Ca0.85Nd0.1Mg0.1667Nb0.3333Ti0.5O3 (ceramic, orthorhombic perovskite, at microwave frequency, sintered at 1400 C for 3 h) by measurement -> static permittivity 54
BeO (P63mc, wurtzite, constant strain, along c) by measurement -> static permittivity 7.66
SiO2 (amorphous, film, at 1 kHz, reactively sputtered film, 0.1 um thick) by measurement -> static permittivity 3.4
ZrSiO4 (zircon, in the basal plane) by measurement -> static permittivity 12.6
SiO2 (amorphous, film, at 100 kHz, thermally grown at 1200 C in dry O2, 298 K) by measurement -> static permittivity 3.85
CaLi0.175Nb0.525Ti0.3O3 (ceramic, microwave frequency) by measurement -> static permittivity 44
RbI by measurement -> static permittivity 4.9
Ca2InTaO6 (ceramic, at microwave frequency) by measurement -> static permittivity 24
PrAlO3 (rhombohedral) by measurement -> static permittivity 25
CaSO4(H2O)2 (gypsum) by measurement -> static permittivity 6.8
AlN (ceramic, at 1 MHz, sintered with yttria) by measurement -> static permittivity 8.6
BaTiO3 (clamped (constant strain), along c, 298 K) by measurement -> static permittivity 60
SrTiO3 (ceramic, microwave frequency) by measurement -> static permittivity 304
Ba5NdTi3Ta7O30 (ceramic, tungsten bronze, at 1 MHz, 298 K) by measurement -> static permittivity 160
BaTiO3 (film, at 10 kHz, loss 18%, oriented hydrothermal film on stainless steel) by measurement -> static permittivity 440
TlBr (at 100 kHz, 298 K) by measurement -> static permittivity 30.3
KNbO3 (eps11, clamped, along a) by measurement -> static permittivity 37
Al2O3 (film, gate dielectric) by measurement -> static permittivity 9
La0.5Sr0.5Al0.5Ti0.5O3 (ceramic, microwave frequency, sintered at 1430 C with 0.25 wt% B2O3) by measurement -> static permittivity 34.5
CdSe (P63mc, wurtzite, clamped, in the basal plane) by measurement -> static permittivity 9.33
Nb2O5 (film) by measurement -> static permittivity 39
Bi2Ti4O11 (ceramic, microwave) by measurement -> static permittivity 51
CuFe2O4 (magnitude of complex permittivity, at 172.5 MHz, 298 K) by measurement -> static permittivity 11.1
TiO2 (I41/amd, film, anatase, approximate; 190 A polycrystalline film, corrected for interfacial SiO2 layer) by measurement -> static permittivity 30
Sm2BaZnO5 (Pnma, ceramic, microwave frequency) by measurement -> static permittivity 19.5
Bi0.425Na0.425Ba0.15Ti0.97Mn0.01Nb0.02O3 (ceramic) by measurement -> static permittivity 520
CdTe (298 K) by measurement -> static permittivity 10.3
Ni0.302Zn0.698Fe1.51Al0.49O4 (Fd-3m, ceramic, spinel, at 1 GHz, 5.3% porosity) by measurement -> static permittivity 9.85
AlN (P63mc, wurtzite, clamped, 298 K) by measurement -> static permittivity 8.5
Si3N4 (ceramic, at MHz frequency) by measurement -> static permittivity 9.4
PbZrO3 (along a, 298 K) by measurement -> static permittivity 80
MgO (periclase, at 100 Hz to 100 MHz, 298 K) by measurement -> static permittivity 9.65